By experiment, one obtains for Y3Al5O12 (Ia-3d, garnet, octahedral site, for Al-O) a bond length of 1.937 Å. Measurements on AlSb (F-43m, zincblende, for Al-Sb) yield a bond length of 2.66 Å. Measurements on Ca3Al2(SiO4)3 (Ia-3d, garnet, for Si-O) yield a bond length of 1.7 Å. Measurements on Nb (Im-3m, bcc, for Nb-Nb, 298 K) yield a bond length of 2.85 Å. Measurements on Nb2Se9 (P-1, triclinic, shortest, isolated Se2 pair, for Se-Se) yield a bond length of 2.28 Å. By experiment, one obtains for FeSiO3 (P21/c, clinoferrosilite, mean over M1 octahedron, for Fe-O) a bond length of 2.137 Å. By experiment, one obtains for RbBr (Fm-3m, rock-salt, for Rb-Br, 288 K) a bond length of 3.427 Å. Measurements on Ca3SiO5 (R3m, R, average, stabilised with Sr, for Si-O) yield a bond length of 1.607 Å.